composition	saturation magnetisation (experimental) [T]
Ni (low temperature, T to 0 K)	0.641
Fe (α)	2.185
Y3Ga1.1Fe3.9O12 (garnet, approximate value)	0.02
Sr2FeMoO6 (double perovskite, 298 K)	0.251
Y1.5Eu0.7Gd0.8Fe4.3Al0.6Ga0.1O12 (film, garnet, LPE film on {111} garnet substrate, 298 K)	0.0175
Y3In0.55Fe4.45O12 (Ia-3d, garnet, 293 K)	0.175
Fe (approximate saturation flux density, 99.95% pure)	2.2
Ni (Fm-3m, film, fcc, 5 nm electrodeposited film on GaAs(001))	0.486
FeF3 (300 K)	0.004
Ni0.26Cu0.16Zn0.58O(Fe2O3)0.985 (Fd-3m, ceramic, spinel, saturation flux density Bs, sintered at 1050 C, density 5.228 g/cm3)	0.3854
FePd (P4/mmm, L1_0)	1.38
PbFe12O19 (P63/mmc, magnetoplumbite (M-type), 298 K)	0.402
Fe0.737Si0.166Al0.097 (sendust, 9.6 wt% Si, 5.4 wt% Al)	1
Fe3C (cementite)	1.24
Ba2Co2Fe28O46 (X-type hexaferrite)	0.269
BaFe12O19 (hexagonal)	0.4
Pt0.961Co0.039 (extrapolated to 0 K)	0.0779
Co (film, fcc, 50 nm epitaxial on MgO(001), 298 K)	1.78
CuFe2O4 (spinel, 293 K)	0.176
Co2MnAl (Pm-3m, film, B2, 298 K)	0.704
MgFe2O4 (298 K)	0.14
Bi0.45Y2.55Fe4Ga1O12 (film, garnet, epitaxial on (111) GGG, nominal composition)	0.031
Ni (Fm-3m, fcc, spontaneous, 300 K)	0.616
Fe3O4 (magnetite, spontaneous magnetisation)	0.603
Fe (Im-3m, bcc, saturation induction, typical value)	2.2
Fe71.7Al28.3	0.9
Y1.37Eu0.63Tm1.0Fe4.22Ga0.78O12 (film, garnet)	0.0554
BaNiFe17O27 (W-type hexaferrite, 293 K)	0.343
Fe0.507Co0.471V0.022	2.45
Ba5MgZnTi3Fe12O31 (18H, 298 K)	0.123
EuO (NaCl type)	2.413
Ni0.78Fe0.22	1.08